{"formula": "TiZn3 (Pm-3m, L1_2, congruent)", "source": "measured", "melting point [°C]": 920}
{"formula": "NO2 (solid)", "source": "measured", "melting point [°C]": -10}